Reported measurements

When Si (cubic) is measured, the electron affinity is 4.01 eV. When SiC (4H) is measured, the electron affinity is 3.4 eV. When InSb (revised for more recent band gap values) is measured, the electron affinity is 4.59 eV. When Si is measured, the electron affinity is 4.24 eV. When SnO2 is measured, the electron affinity is 4.45 eV. When Si (Fd-3m, diamond, 300 K) is measured, the electron affinity is 4.03 eV. When GaAs (clean surface, approximate value) is measured, the electron affinity is 4 eV. When Si (n-type, 300 K) is measured, the electron affinity is 4.01 eV. Researchers measured Ar (solid, from conduction band minimum V0 relative to vacuum) and found that its electron affinity is -0.4 eV. When Ar (solid, solid argon) is measured, the electron affinity is -0.4 eV. Researchers measured SnO2 (film, spin-coated film; ionisation energy minus optical gap) and found that its electron affinity is 4.28 eV. When GaAs (F-43m, zincblende, 298 K) is measured, the electron affinity is 4.05 eV.